Laboratory data

TiO2 (P42/mnm, rutile, extrinsic, about 150 ppm Al2O3, for Ti, along c) by measurement -> diffusion prefactor D0 0.064 cm²/s
AgCl (for Cl, 573 to 723 K) by measurement -> diffusion prefactor D0 85 cm²/s